- GaCeTe3 (hexagonal): density (measured) 6.5 g/cm³
- BPS4 (α, orthorhombic, experimental, not X-ray): density (measured) 2 g/cm³
- Y2Se3 (orthorhombic): density (measured) 5.1 g/cm³
- Nb2O5: density (measured) 4.5 g/cm³
- PuCl3 (P63/m): density (measured) 5.8 g/cm³
- LiIO3 (P6322, hexagonal (E2_3)): density (measured) 4.5 g/cm³
- Al2O3 (corundum, approximate, natural mineral): density (measured) 4 g/cm³
- NaAlSi2O6(H2O) (analcime): density (measured) 2.3 g/cm³
- PbSiO3 (298 K): density (measured) 6.5 g/cm³
- HfO2 (tetragonal, high-temperature phase): density (measured) 10 g/cm³
- Cr3C2: density (measured) 6.7 g/cm³
- Li2Cs2B2P4O15 (triclinic, X-ray density): density (measured) 3.2 g/cm³
- MnSi (P213, B20): density (measured) 5.8 g/cm³
- Na4XeO6(H2O)6 (Pbca, X-ray density): density (measured) 2.6 g/cm³
- MgCl2 (R-3m, calculated from lattice constants): density (measured) 2.3 g/cm³
- Mg: density (measured) 1.7 g/cm³